Laboratory data

Experiments find that PrB6 (approximate) has a work function of 2.5 eV.
Experiments find that Sb has a work function of 4.3 eV.
Experiments find that Th (polycrystal, from Richardson plot) has a work function of 3.38 eV.
Experiments find that Ca2N (plane perpendicular to the anionic electron layer) has a work function of 2.6 eV.
Experiments find that Tl has a work function of 3.76 eV.
Experiments find that W ((431) face, 78 K) has a work function of 4.74 eV.
Experiment gives Zr a work function of 4.2 eV.
Experiment gives Pd (approximate value, as contact metal) a work function of 5.1 eV.
Experiment gives Eu a work function of 2.54 eV.
Experiments find that Mg (clean surface in vacuum, average value) has a work function of 3.7 eV.
Experiment gives As (flagged relatively uncertain) a work function of 3.75 eV.
Experiment gives Bi0.98Ca0.02Fe0.95Mn0.05O3 a work function of 4.82 eV.
Experiment gives Nb (2200 K) a work function of 4.3 eV.
Experiments find that YB6 has a work function of 2.22 eV.
Experiment gives Sb2Se3 (film, weakly p-type) a work function of 4.81 eV.
Experiments find that Cu ((110) face) has a work function of 4.56 eV.